- Mn2O3 (Ia-3, cubic bixbyite, 314 K): unit cell (measured) a = 9.414 Å